Measured properties

## TaSe2 (P63/mmc, 2H)
Lab-measured results
superconducting temperature: 0.1 K

## Nb6C5 (ordered NbC0.83, annealed)
Lab-measured results
superconducting temperature: 8.3 K

## Y0.25Eu0.75Ba2Cu3O7
Lab-measured results
superconducting temperature: 95 K

## HgBa2Ca4Cu5O12 (Hg-1245, onset, annealed in oxygen flow at 300 C, underdoped)
Lab-measured results
superconducting temperature: 106 K

## Bi2Sr2Ca0.65Y0.35Cu2O8.30
Lab-measured results
superconducting temperature: 74 K

## SbSn
Lab-measured results
superconducting temperature: 1.42 K

## Ti0.672Nb0.111Zr0.192Sn0.025 (polycrystal, zero magnetic field)
Lab-measured results
superconducting temperature: 4.65 K

## Nb6C5 (NbC0.83 with ordered carbon vacancies)
Lab-measured results
superconducting temperature: 8.3 K

## Co0.5Ni0.5Zr2 (I4/mcm, C16)
Lab-measured results
superconducting temperature: 3.1 K

## PdTe2.3 (CdI2 type)
Lab-measured results
superconducting temperature: 1.85 K

## YBa2Cu3O7 (film, onset)
Lab-measured results
superconducting temperature: 91.9 K

## B4Ru4Sc (B4LuRu4 type (tI72))
Lab-measured results
superconducting temperature: 7.2 K

## Nb0.62Pt0.38 (P42/mnm, D8_b (sigma, FeCr type))
Lab-measured results
superconducting temperature: 4.21 K

## Sc3CoC4 (onset of resistive drop; zero resistance only near 0.25 K)
Lab-measured results
superconducting temperature: 4.5 K

## B4LuRu4 (I41/acd, tI72 (B4LuRu4 type))
Lab-measured results
superconducting temperature: 2 K

## HoNi2B2C (onset of resistive drop, zero resistance below 8.0 K)
Lab-measured results
superconducting temperature: 8.8 K